formula	core-level binding energy (experimental) [eV]
Ba0.9Sr0.1TiO3 (film, 1s lattice oxygen, C 1s at 284.8 eV, nominal composition, nanorod coating with minor TiO2, for O)	529.2
MoO3 (1s, for O)	530.5
Dy (3p1/2, for Dy)	1842
Re (4d5/2, for Re)	260.2
La2O3 (O 1s, lattice oxygen, cleaned surface, for O)	528.9
RbBr (4p, for Rb)	14.1
CaCl2 (3s, for Ca)	44
ZnMn(NO)(CN)5(H2O) (N 1s, NO group, for N)	402.1
Rh2O3 (O 1s, average of database entries, for O)	530.6
Zr2NiH2 (2p3/2, relative to Fermi level, for Ni)	853.6
V2O5 (2p3/2, for V)	517.4
Mg3Bi2 (2p, relative to Fermi level, for Mg)	50.6